Values from experiment

Na4Fe(CN)6(H2O)10 (at 589 nm) | measured | refractive index 1.519
InN (near the band-gap wavelength) | measured | refractive index 3.12
K2Co(SO4)2(H2O)6 (at 434 nm, monoclinic, least principal value) | measured | refractive index 1.4904
GaAs (infrared, 300 K) | measured | refractive index 3.299
SiC (at 10000 nm, in the basal plane) | measured | refractive index 1.1
ZnGeP2 (at 4700 nm, in the basal plane) | measured | refractive index 3.1174
InSb (at 5300 nm) | measured | refractive index 4
SiO2 (at 300 nm, quartz, in the basal plane) | measured | refractive index 1.58
Ni (film, at 1580 nm, evaporated) | measured | refractive index 2.89
SiO2 (amorphous, film, CVD from SiH4+O2 at 450 C, contains hydrogen) | measured | refractive index 1.44
Zn2(AsO4)(OH) (at 589 nm, adamite, natural, Laurium, Greece, middle principal value) | measured | refractive index 1.734
GaPO4 (at 589 nm, cristobalite type) | measured | refractive index 1.56
CaFeSi2O6 (C2/c, at 589 nm, hedenbergite, middle principal value) | measured | refractive index 1.753
TiO2 (P42/mnm, at 579 nm, rutile, along c, 298 K) | measured | refractive index 2.91
CsRh(SO4)2(H2O)12 (Pa-3, at 589 nm, cubic H4_13) | measured | refractive index 1.5077
KMgCl3(H2O)6 (at 589 nm, least principal value) | measured | refractive index 1.4665
NaNO2 (at 1065 nm, least principal value) | measured | refractive index 1.3395
FeAsO4(H2O)2 (at 589 nm, scorodite, natural crystal, Tsumeb, Namibia, middle principal value) | measured | refractive index 1.796
ZnSO4(H2O)7 (at 486.1 nm, goslarite, least principal value) | measured | refractive index 1.462
ZnTe (film, near-IR) | measured | refractive index 2.7
Cs2Zn(SO4)2(H2O)6 (at 434 nm, greatest principal value) | measured | refractive index 1.5199
As2O3 (monoclinic, greatest principal value) | measured | refractive index 2.01
GaAs (at 500000 nm) | measured | refractive index 3.607
Cu(UO2)2(AsO4)2(H2O)8 (at 589 nm, metazeunerite, water content given as 5-8 H2O, in the basal plane) | measured | refractive index 1.647